Reported measurements

[experimental] MoSi2 (tetragonal, 293 K): density = 6.2 g/cm³
[experimental] MnFe2O4 (spinel, X-ray density): density = 5 g/cm³
[experimental] KAlSi3O8 (orthoclase, given as specific gravity): density = 2.5 g/cm³
[experimental] Ag2S (P21/c, acanthite): density = 7.3 g/cm³
[experimental] Pu (γ, orthorhombic, phase stable at 207-315 C): density = 17.14 g/cm³
[experimental] S (cycloheptasulfur (S7), 193 K): density = 2.09 g/cm³
[experimental] CaO (lime, 299 K): density = 3.345 g/cm³
[experimental] CeSi2 (I41/amd, tetragonal): density = 5.31 g/cm³